## Nd (Fm-3m, fcc, from susceptibility peak)
Measured results
Curie temperature: 29 K

## Cu0.4Zn0.6Fe2O4 (oxygen-treated)
Measured results
Curie temperature: 359 K

## Mn1.00Fe0.84Co0.11P0.51Si0.45B0.04 (on heating, in 1 T, first-order transition)
Measured results
Curie temperature: 295 K

## Mn3CuN (antiperovskite, ferrimagnetic-paramagnetic transition)
Measured results
Curie temperature: 150 K

## Ni0.930Pt0.070 (polycrystal, annealed at 1273 K, slowly cooled; magnetic transition point)
Measured results
Curie temperature: 572 K

## PrMnSi2 (Cmcm, TbFeSi2 type, Mn sublattice, antiferromagnetic below 35 K)
Measured results
Curie temperature: 434 K

## Pd2MnSb (Fm-3m, Heusler)
Measured results
Curie temperature: 251 K

## Gd0.85Y0.15
Measured results
Curie temperature: 268 K

## Co (fcc)
Measured results
Curie temperature: 1395 K

## Fe3O4 (magnetite, inverse spinel)
Measured results
Curie temperature: 858 K

## SrRuO3 (perovskite)
Measured results
Curie temperature: 165 K

## CoPt
Measured results
Curie temperature: 813 K